Values from experiment

composition & method & electron mobility [cm²/(V s)] \\
\hline
SiC (4H, high purity, low field, approximate, along c, 298 K) & experiment & 1200 \\
Si (4.5e+15 carriers per cm³, minority carriers, p-type Czochralski, compensated with B and P; carrier density is of holes) & experiment & 593 \\
GaAs (lattice (intrinsic) mobility) & experiment & 8600 \\
In2O3 (film, 3.4e+19 carriers per cm³, 0.3 at.% Eu-doped, sprayed, as deposited, Hall) & experiment & 6.07 \\
Ga0.90Al0.10As (300 K) & experiment & 6000 \\
ZnO (adamantine, Hall, 300 K) & experiment & 200 \\
SiC (F-43m, 3C, 300 K) & experiment & 1000 \\
ZnO (P63mc, film, wurtzite, n-type, undoped, MOCVD film annealed in O2) & experiment & 26.8 \\
ZnO (film, 2.3e+20 carriers per cm³, Al-doped, sputtered on glass at 250 C) & experiment & 35.5 \\
PbSe (typical bulk value, 298 K) & experiment & 1000 \\
Cu0.094WO3 (1.5e+19 carriers per cm³, orthorhombic, n-type, Hall, 300 K) & experiment & 10 \\
ZnO (film, 5.1e+19 carriers per cm³, 5 mol% F doped, polycrystalline spray-deposited film, Hall, 298 K) & experiment & 2.05 \\
In2Te3 (high-temperature, sphalerite, 298 K) & experiment & 50 \\
Mg2Si0.8Sn0.2 (1.7e+20 carriers per cm³, n-type, Sb-doped (y = 0.01), 298 K) & experiment & 77.2 \\
InAs & experiment & 44000 \\
CuInSe2 (n-type, 100 K) & experiment & 600 \\